[lab-measured] Ni5Zn21 (I-43m, γ-brass): unit cell = a = 8.92 Å
[lab-measured] Sr0.9La0.1F2.1 (Fm-3m, fluorite): unit cell = a = 5.79 Å
[lab-measured] Er5(BO3)2F9 (298 K): unit cell = a = 20.31 Å, b = 6.09 Å, c = 8.25 Å
[lab-measured] CsAl(SO4)2(H2O)12 (alum (H4_13)): unit cell = a = 12.33 Å
[lab-measured] HoRhSn (P-62m, Fe2P type): unit cell = a = 7.53 Å, c = 3.75 Å
[lab-measured] PbEr2S4 (orthorhombic, CaFe2O4 type): unit cell = a = 11.85 Å, b = 14.17 Å, c = 4 Å
[lab-measured] IrAsSe (pyrite-type derivative, 298 K): unit cell = a = 5.94 Å
[lab-measured] NiSi2 (Fm-3m, C1 (CaF2 type)): unit cell = a = 5.41 Å
[lab-measured] Ti3Sn0.75Al0.25C2 (P63/mmc, polycrystal, 312 MAX phase): unit cell = a = 3.12 Å, c = 18.61 Å
[lab-measured] Bi (R-3m): unit cell = a = 4.55 Å, c = 11.86 Å
[lab-measured] TaS2 (hexagonal): unit cell = a = 3.32 Å
[lab-measured] Ni3Si2 (high-temperature form, NiAs type): unit cell = a = 3.82 Å
[lab-measured] Pb0.8Al1.6Si2.4O8 (I4/m, hollandite type): unit cell = a = 9.41 Å, c = 2.75 Å
[lab-measured] La2CuO4 (orthorhombic, distorted K2NiF4 type, 298 K): unit cell = a = 5.35 Å, b = 5.4 Å, c = 13.14 Å
[lab-measured] In (I4/mmm, A6 (tetragonal), face-centred tetragonal cell, Z = 4): unit cell = a = 4.58 Å, c = 4.93 Å
[lab-measured] Na2CdSnS4 (monoclinic): unit cell = a = 9.28 Å, b = 9.42 Å, c = 6.59 Å
[lab-measured] Mg2Y (P63/mmc, MgZn2 type): unit cell = a = 6.04 Å
[lab-measured] Bi2S3 (stibnite): unit cell = a = 11.15 Å, b = 11.3 Å, c = 3.98 Å
[lab-measured] SrO (Fm-3m, rock salt): unit cell = a = 5.15 Å
[lab-measured] YBa2(Cu0.95Zn0.05)3O7 (orthorhombic): unit cell = a = 3.82 Å, b = 3.88 Å, c = 11.67 Å
[lab-measured] RbSc(SO4)2 (P321, hexagonal): unit cell = c = 8.25 Å
[lab-measured] Mg2SiO4 (beta): unit cell = a = 5.7 Å, b = 11.44 Å, c = 8.26 Å
[lab-measured] GePd2 (P-62m, Fe2P type): unit cell = a = 6.71 Å, c = 3.41 Å
[lab-measured] Si (α, cF8, 298 K): unit cell = a = 5.43 Å
[lab-measured] NaNbO3 (orthorhombic perovskite, cell with c = 3.8795 A): unit cell = a = 5.51 Å, b = 5.57 Å, c = 3.88 Å
[lab-measured] IrAs3 (Im-3, skutterudite, 298 K): unit cell = a = 8.47 Å
[lab-measured] Kr (Fm-3m, fcc, 116 K): unit cell = a = 5.81 Å
[lab-measured] NaBH4 (F-43m, cubic F-43m, above 190 K): unit cell = a = 6.15 Å
[lab-measured] Ce (γ, 296 K): unit cell = a = 5.16 Å
[lab-measured] Ca0.8Sr0.2AlSiN3 (orthorhombic): unit cell = a = 9.82 Å
[lab-measured] Fe2W (P63/mmc, MgZn2 type): unit cell = a = 4.74 Å, c = 7.73 Å
[lab-measured] Y3Ni13B2 (P6/mmm, 298 K): unit cell = a = 4.96 Å